Experimental results

According to lab measurements, Ni3Al (polycrystal, annealed, residual resistivity 1.64 uohm cm, 300 K) has a thermal conductivity of 30 W/(m K).

According to lab measurements, Ta (1273 K) has a thermal conductivity of 64 W/(m K).

According to lab measurements, Sr(Ti0.2Fe0.2Mo0.2Nb0.2Cr0.2)O3 (perovskite, 1100 K) has a thermal conductivity of 0.7 W/(m K).

In the laboratory, Al2O3 (573 K) shows a thermal conductivity of 20 W/(m K).

In the laboratory, Mo (2200 K) shows a thermal conductivity of 88 W/(m K).

According to lab measurements, Sc1.94Yb0.06O3 (3 mol% Yb-doped) has a thermal conductivity of 6.4 W/(m K).

In the laboratory, Sn (300 K) shows a thermal conductivity of 66 W/(m K).

In the laboratory, TiO2 (polycrystal, sample density 4.175 g/cm3, 800 K) shows a thermal conductivity of 3.9 W/(m K).

In the laboratory, CaF2 (373 K) shows a thermal conductivity of 9 W/(m K).

In the laboratory, SiO2 (amorphous, fused silica, 373 K) shows a thermal conductivity of 1.5 W/(m K).

In the laboratory, Mg2SiO4 (at theoretical density, 873 K) shows a thermal conductivity of 3 W/(m K).

In the laboratory, SiC (ceramic, 98% SiC with 1-2% Si, 2-5% porosity, 373 K) shows a thermal conductivity of 56 W/(m K).

According to lab measurements, Si (Fd-3m, diamond, 293 K) has a thermal conductivity of 156 W/(m K).

According to lab measurements, Ir (400 K) has a thermal conductivity of 144 W/(m K).

In the laboratory, YB4 (300 K) shows a thermal conductivity of 29 W/(m K).

In the laboratory, Fe2VAl (Fm-3m, Heusler, 300 K) shows a thermal conductivity of 27 W/(m K).